Experimental results

Measurements on GaN (P63mc, wurtzite) yield an elastic constant C11 of 374 GPa.
Measurements on NaCl (rock salt) yield an elastic constant C11 of 49 GPa.
Measurements on Fe yield an elastic constant C11 of 229 GPa.
Measurements on W (Im-3m, bcc, 298 K) yield an elastic constant C11 of 522.7 GPa.
By experiment, one obtains for LiF (Fm-3m, rock salt) an elastic constant C11 of 117.8 GPa.
By experiment, one obtains for La3Ga5SiO14 (langasite) an elastic constant C11 of 189 GPa.
Measurements on MnO (298 K) yield an elastic constant C11 of 223 GPa.
By experiment, one obtains for InAs (F-43m, zincblende, n-type, 298 K) an elastic constant C11 of 83.29 GPa.
By experiment, one obtains for Sn (diamond) an elastic constant C11 of 69 GPa.
Measurements on Be3Al2Si6O18 (P6/mcc, beryl, sea-green natural crystal, 298 K) yield an elastic constant C11 of 297.1 GPa.
By experiment, one obtains for Mg (P63/mmc, hcp, 240 K) an elastic constant C11 of 60.49 GPa.
Measurements on LiCl (300 K) yield an elastic constant C11 of 48.3 GPa.
Measurements on KF (Fm-3m, NaCl type, 298 K) yield an elastic constant C11 of 65.6 GPa.
Measurements on NaI yield an elastic constant C11 of 29.3 GPa.
Measurements on Fe (Im-3m, bcc, 300 K) yield an elastic constant C11 of 230.4 GPa.
By experiment, one obtains for Cu0.969Al0.031 (α, adiabatic, 298 K) an elastic constant C11 of 168 GPa.